Laboratory data

composition	diffusion prefactor D0 (lab-measured) [cm²/s]
BeO (for Be, 1763 to 2033 K)	0.00127
Nb (for O)	0.021
Ti (β, for V)	0.00031
Zr (Im-3m, β (bcc), for O)	0.98
MgAl2O4 (Fd-3m, spinel, for O, 1623 to 1873 K)	1500
ZnSe (powder, 0.1 atm Zn vapor, for Zn, 993 to 1073 K)	1000
Fe0.3Ni0.7 (γ, 0-0.1 wt% C, for C, 1123 to 1373 K)	0.372
Ti0.98Al0.02 (chemical diffusion, for Al, 1256 to 1523 K)	1.4e-05